Values from experiment

compound, source, elastic constant C44 [GPa]
"KI (extrapolated to 0 K, 0 K)", measured, 3.7